| formula | unit cell, lab-measured |
|---|---|
| AsCo0.05Fe0.95 (MnP type) | a = 5.416 Å, b = 3.379 Å, c = 6.011 Å |
| Na8Pb2(Si2Se6)2 (monoclinic) | a = 7.07 Å, b = 12.214 Å, c = 7.969 Å |
| BiLi (P4/mmm, α, L1_0) | a = 3.361 Å, c = 4.24 Å |
| In2Se3 (P61, hexagonal) | a = 7.11 Å, c = 19.3 Å |
| Te3Cl2 (P21/n setting) | a = 10.136 Å, b = 8.635 Å, c = 7.039 Å |
| SmTiO3 (orthorhombic) | a = 5.468 Å, b = 5.665 Å, c = 7.737 Å |
| Au5Ca (F-43m, C15b) | a = 7.747 Å |
| PtSb (P63/mmc, NiAs type) | a = 4.13 Å, c = 5.47 Å |
| Mo5N6 (P63/m, hexagonal) | a = 4.892 Å, c = 11.064 Å |
| NaClO4 (anhydrite type) | a = 6.48 Å, b = 7.06 Å, c = 7.08 Å |
| CoO (cF8) | a = 4.26 Å |
| Cu2ZnSnS4 | a = 5.455 Å, c = 10.85 Å |
| Na0.28WO3 (tetragonal I) | a = 17.1 Å, c = 7.496 Å |
| (NH4)H2PO4 (I-42d, KH2PO4 type) | a = 7.48 Å, c = 7.56 Å |
| Tl2Ba2CuO6.080 (Tl-2201, tetragonal, sample with Tc 48 K) | a = 3.863 Å, c = 23.185 Å |
| InAlCuO4 (R-3m, (1,1)-type) | c = 24.34 Å |
| Cs3V2Cl9 (P63/mmc) | a = 7.24 Å, c = 17.94 Å |
| Ag2Se (hi-naumannite, cubic, 443 K) | a = 4.993 Å |
| C (film, body-centered cubic C8, formed by ion irradiation) | a = 4.28 Å |
| Zn (hexagonal, 293 K) | a = 2.659 Å, c = 4.937 Å |
| Li2CeN2 (P-3m1) | a = 3.557 Å, c = 5.496 Å |
| VO2 (M1 (monoclinic MoO2 type), 321 K) | a = 5.754 Å, b = 4.525 Å, c = 5.378 Å |
| Li8SiN4 (tetragonal) | a = 10.217 Å, c = 9.536 Å |
| Ni10P3Sn (Ni10P3Sn type) | a = 7.669 Å |
| Mn(NH3)6Cl2 (J1_1 type) | a = 10.22 Å |
| Zn2AsO4OH (adamite) | a = 8.3 Å, b = 8.51 Å, c = 6.04 Å |
| IrAs3 (Im-3, skutterudite, 298 K) | a = 8.469 Å |
| PbCrO4 (crocoite) | c = 6.82 Å |
| HfW2O8 (cubic) | a = 9.13 Å |
| CaBe0.75Si1.25 (AlB2 type) | a = 3.94 Å, c = 4.38 Å |
| EuFeO3 (orthorhombic, 298 K) | a = 5.372 Å, b = 5.608 Å, c = 7.681 Å |
| BaZrO3 (Pm-3m, powder, cubic perovskite, doped with 1% Eu) | a = 4.194 Å |